- SmS (100 K): linear thermal expansion coefficient (experimental) 7.2 10⁻⁶/K
- Al2Si4O10(OH)2 (pyrophyllite, 293 to 473 K): linear thermal expansion coefficient (experimental) 3.5 10⁻⁶/K
- C (Fd-3m, polycrystal, diamond, 298 to 473 K): linear thermal expansion coefficient (experimental) 2 10⁻⁶/K
- CaSiO3 (α, 298 to 1273 K): linear thermal expansion coefficient (experimental) 11.18 10⁻⁶/K
- MgO (cubic): linear thermal expansion coefficient (experimental) 10.5 10⁻⁶/K
- Cu (commercial oxygen-free copper, 423 K): linear thermal expansion coefficient (experimental) 16 10⁻⁶/K
- Al2SiO5 (andalusite, along a, 298 to 1073 K): linear thermal expansion coefficient (experimental) 12.9 10⁻⁶/K
- Lu2SiO5 (monoclinic C, along b): linear thermal expansion coefficient (experimental) 8 10⁻⁶/K
- AgBr (cubic, 350 K): linear thermal expansion coefficient (experimental) 35 10⁻⁶/K
- MgAl2O4 (polycrystal, 298 to 1273 K): linear thermal expansion coefficient (experimental) 8.4 10⁻⁶/K
- UO2 (300 to 673 K): linear thermal expansion coefficient (experimental) 9 10⁻⁶/K
- Ho5Co6Sn18 (I41/acd, polycrystal, Tb5Rh6Sn18 type, along a, 295 to 753 K): linear thermal expansion coefficient (experimental) 9 10⁻⁶/K
- Bi (approximate, 298 K): linear thermal expansion coefficient (experimental) 13 10⁻⁶/K
- Ti (polycrystal, commercially pure, 99.5% Ti, wrought, 293 to 588 K): linear thermal expansion coefficient (experimental) 9.2 10⁻⁶/K
- W (100 K): linear thermal expansion coefficient (experimental) 2.82 10⁻⁶/K
- RbH2PO4 (KDP type, mean over the temperature range investigated, in the basal plane): linear thermal expansion coefficient (experimental) 27.8 10⁻⁶/K